Experimental results

UAs2 by measurement -> magnetic order antiferromagnetic